{"formula": "SiO2 (alpha-cristobalite, 298 K)", "source": "lab-measured", "standard entropy [cal/(mol K)]": 10}